Reported measurements

B4C (hR15) | experimental | unit cell a = 5.61 Å, c = 12.14 Å
Ti36Mn50V10Zr4 (P63/mmc, C14 Laves) | experimental | unit cell a = 4.928 Å, c = 8.069 Å
Eu10(AsO4)6(OH)2 (P63/m, apatite) | experimental | unit cell a = 9.995 Å, c = 7.345 Å
Cr0.7Mn0.3I2 (β, monoclinic CrI2 type, B2/m setting, unique axis c, gamma 113.66 deg) | experimental | unit cell a = 7.441 Å, b = 7.448 Å, c = 3.978 Å
NaCa2Fe5Al2Si6O22(OH)2 (hastingsite, 298 K) | experimental | unit cell a = 9.95 Å, b = 18.24 Å, c = 5.34 Å
FeAsS (arsenopyrite) | experimental | unit cell a = 5.76 Å, b = 5.69 Å, c = 5.785 Å
SiO2 (Fd-3m, β-cristobalite, 673 K) | experimental | unit cell a = 7.136 Å
W2C (P-31m, powder, ε-Fe2N type, sintered at 1920 K, composition about WC0.43-0.45) | experimental | unit cell a = 5.185 Å, c = 4.723 Å
Zn0.99Cd0.01 (P63/mmc, hcp (A3)) | experimental | unit cell a = 2.67 Å, c = 4.96 Å
Ba(Mg0.5Re0.5)O3 ((NH4)3FeF6 type) | experimental | unit cell a = 8.082 Å
Bi2Al4O9 | experimental | unit cell a = 7.721 Å, b = 8.099 Å, c = 5.689 Å
ZrO2 (P42/nmc, tetragonal, pseudo-cubic fluorite-type cell) | experimental | unit cell a = 5.094 Å, c = 5.177 Å
Mn(NH3)6(BF4)2 (Fm-3m, K2PtCl6 type) | experimental | unit cell a = 11.37 Å
FeNi3 (Pm-3m, L1_2) | experimental | unit cell a = 3.555 Å
Na7Ca(Al6Si6O24)(SO4)(S3)(H2O) (lazurite, cubic) | experimental | unit cell a = 9.087 Å
Ni2Mo6S8 | experimental | unit cell a = 9.51 Å, c = 10.24 Å
Ni50.4Mn24.6Ga25.0 (polycrystal, cubic austenite, 298 K) | experimental | unit cell a = 5.818 Å
NH4SH (tetragonal) | experimental | unit cell a = 6.023 Å, c = 4.018 Å
HgBi2S4 (grumiplucite) | experimental | unit cell a = 14.164 Å
FeBO3 (R-3c, powder, calcite type, 773 K) | experimental | unit cell a = 4.664 Å, c = 14.645 Å
LiBaF3 (perovskite type) | experimental | unit cell a = 3.996 Å
GdCo5 (hexagonal RT5 structure) | experimental | unit cell c = 3.967 Å
YbGaO3 (orthorhombic) | experimental | unit cell a = 5.208 Å, b = 5.51 Å, c = 7.49 Å
HoMnO3 (orthorhombic perovskite) | experimental | unit cell a = 5.248 Å, b = 5.839 Å, c = 7.356 Å